Laboratory data

When Na2SiO3 (Cmc21, orthorhombic) is measured, the heat of fusion is 51.8 kJ/mol. Researchers measured HNO3(H2O) (Pna21) and found that its heat of fusion is 17.51 kJ/mol. When LiNO3 is measured, the heat of fusion is 25.61 kJ/mol. When Ag is measured, the heat of fusion is 11.43 kJ/mol. Researchers measured SnI4 (cubic) and found that its heat of fusion is 19.2 kJ/mol. When Li2B4O7 is measured, the heat of fusion is 121 kJ/mol. When GaAs is measured, the heat of fusion is 105 kJ/mol. Researchers measured BaF2 and found that its heat of fusion is 23.54 kJ/mol. When V is measured, the heat of fusion is 21.13 kJ/mol. Researchers measured KAlSi3O8 (metastable congruent melting, 1473 K) and found that its heat of fusion is 57.7 kJ/mol. When AgBr is measured, the heat of fusion is 9.707 kJ/mol. When NaCl is measured, the heat of fusion is 30.16 kJ/mol. When Na3ScF6 is measured, the heat of fusion is 126 kJ/mol. When V2O5 is measured, the heat of fusion is 65.15 kJ/mol. When ScF3 (cubic) is measured, the heat of fusion is 62.63 kJ/mol. When FeCl3 (hexagonal) is measured, the heat of fusion is 43.1 kJ/mol. When Tl is measured, the heat of fusion is 4.27 kJ/mol. Researchers measured Bi2Te3 (encapsulated specimen) and found that its heat of fusion is 121.3 kJ/mol. When NaHSO4 is measured, the heat of fusion is 17.3 kJ/mol. Researchers measured N2O (cubic) and found that its heat of fusion is 6.54 kJ/mol. When Cu5Cd8 is measured, the heat of fusion is 121.2 kJ/mol. Researchers measured U and found that its heat of fusion is 8.519 kJ/mol. When WCl6 (I) is measured, the heat of fusion is 6.69 kJ/mol. When KCl is measured, the heat of fusion is 26.52 kJ/mol. Researchers measured Zn (marked uncertain) and found that its heat of fusion is 7.38 kJ/mol. When AgI is measured, the heat of fusion is 9.41 kJ/mol. When CaSO4 is measured, the heat of fusion is 27.61 kJ/mol. When Cu2O is measured, the heat of fusion is 64 kJ/mol. Researchers measured V2O5 and found that its heat of fusion is 64.43 kJ/mol. Researchers measured NaI and found that its heat of fusion is 23.44 kJ/mol. Researchers measured SeOCl2 and found that its heat of fusion is 4.18 kJ/mol. Researchers measured Cr and found that its heat of fusion is 19.25 kJ/mol.